Measured properties

## BaTiO3 (free, transducer material)
Measured results
static permittivity: 1700